LiTaO3 (at 630 nm) by measurement -> refractive index 2.18
UO4(H2O)2 (at 589 nm, greatest principal value) by measurement -> refractive index 1.78
La(OH)3 (at 589 nm, high-density form, mean index, birefringent) by measurement -> refractive index 1.76
FePO4(H2O)2 (Pbca, at 589 nm, strengite, natural mineral, least principal value) by measurement -> refractive index 1.707